Pb (commercially pure) | measured | Poisson's ratio 0.4
ZrO2 (ceramic, tetragonal, TZP ceramic) | measured | Poisson's ratio 0.31
Bi6Cu2Se3.4Br0.6O6 (polycrystal) | measured | Poisson's ratio 0.27
Ti (P63/mmc, polycrystal, α, hcp, commercially pure, ASTM Grade 1) | measured | Poisson's ratio 0.34
Al2O3 (ceramic, dense ceramic) | measured | Poisson's ratio 0.25
Ni2SiO4 (olivine, Hill average of single-crystal constants, 298 K) | measured | Poisson's ratio 0.29
Si3N4 (ceramic, hot-pressed, 1% MgO additive, Ceradyne 147A, 298 K) | measured | Poisson's ratio 0.27
Mo (300 K) | measured | Poisson's ratio 0.3
Be | measured | Poisson's ratio 0.032
SiC (CVD, 99.9995% pure) | measured | Poisson's ratio 0.21
Li (Im-3m, polycrystal, bcc, derived from measured elastic moduli) | measured | Poisson's ratio 0.36
ZnSe | measured | Poisson's ratio 0.28
SiC (ceramic, representative value for sintered bodies) | measured | Poisson's ratio 0.18
TiB2 (298 K) | measured | Poisson's ratio 0.1
NaCl | measured | Poisson's ratio 0.21
SiO2 (α-cristobalite, average over directions) | measured | Poisson's ratio -0.16